Experiments find that Si (Fd-3m, cubic, calculated from X-ray lattice constants) has a density of 2.33 g/cm³.